Reported measurements

PbSe (undoped, congruently subliming composition, for Se, 623 to 1123 K) by measurement -> diffusion prefactor D0 8.74e-07 cm²/s
GaAs (neutral-vacancy component, for Se) by measurement -> diffusion prefactor D0 3000 cm²/s
Zr (β (bcc), low-temperature term of two-exponential fit, for Zr) by measurement -> diffusion prefactor D0 0.000252 cm²/s
Ti0.903Mn0.097 (β (bcc), tracer diffusion, straight-line Arrhenius fit, for Ti) by measurement -> diffusion prefactor D0 0.019 cm²/s